- H2O (at 660 nm, ice): refractive index (measured) 1.306
- KH2PO4 (at 404.7 nm, in the basal plane, 297.85 K): refractive index (measured) 1.5234
- Ba2NaNb5O15 (at 633 nm, orthorhombic tungsten bronze, n_x, greatest principal value): refractive index (measured) 2.326
- GaAs (F-43m, at 546 nm, zinc blende): refractive index (measured) 4.025
- CaTiSiO5 (C2/c, at 656.3 nm, titanite, middle principal value): refractive index (measured) 1.8813
- ZnS (wavelength not stated; infrared window material): refractive index (measured) 2.2
- CaSO4 (at 589 nm, anhydrite (natural, orthorhombic), middle principal value): refractive index (measured) 1.576
- H2O (at 706.5 nm, ice, relative to vacuum, in the basal plane, 270 K): refractive index (measured) 1.306
- BaF2 (at 767.8 nm, 308 K): refractive index (measured) 1.4702
- PtSi (film, at 1240 nm, polycrystalline film): refractive index (measured) 1.8
- Al2SiO5 (at 589 nm, kyanite, natural mineral, value varies, middle principal value): refractive index (measured) 1.722
- SiO2 (amorphous, film, nominal value for optical coatings): refractive index (measured) 1.46